Measured properties

[measured] SiO2 (amorphous, quartz glass): linear thermal expansion coefficient = 0.5 10⁻⁶/K
[measured] Pt (mean over range, 273 to 373 K): linear thermal expansion coefficient = 9 10⁻⁶/K
[measured] Al5Fe2 (600 K): linear thermal expansion coefficient = 16.2 10⁻⁶/K
[measured] Al2O3 (R-3c, ceramic, α (corundum), 99.5% alumina, 3.87 g/cm3, 298 to 873 K): linear thermal expansion coefficient = 7.6 10⁻⁶/K
[measured] Al2O3 (ceramic, dense sintered, 298 to 1273 K): linear thermal expansion coefficient = 8.2 10⁻⁶/K
[measured] Ca3Al2(SiO4)3 (Ia-3d, grossularite garnet, specimen 2, 313 K): linear thermal expansion coefficient = 6.93 10⁻⁶/K
[measured] PuO2 (293 K): linear thermal expansion coefficient = 8.4 10⁻⁶/K
[measured] Cd (293 to 373 K): linear thermal expansion coefficient = 31.5 10⁻⁶/K
[measured] I (averaged over directions, 200 K): linear thermal expansion coefficient = 83 10⁻⁶/K
[measured] Gd (close packed hexagonal, 298 to 1273 K): linear thermal expansion coefficient = 9.95 10⁻⁶/K
[measured] Si (573 K): linear thermal expansion coefficient = 3.84 10⁻⁶/K
[measured] Pu0.29Am0.07Zr0.64 (fcc delta, as-cast, approximate, mean on heating up to about 710 C): linear thermal expansion coefficient = 8 10⁻⁶/K
[measured] RbCl (Fm-3m, NaCl structure, 300 K): linear thermal expansion coefficient = 39.8 10⁻⁶/K
[measured] Si (291 to 1223 K): linear thermal expansion coefficient = 3.55 10⁻⁶/K
[measured] Fe (Fm-3m, γ (fcc), constant value for T of 1000 K and above): linear thermal expansion coefficient = 24.7 10⁻⁶/K
[measured] BP (800 K): linear thermal expansion coefficient = 6.2 10⁻⁶/K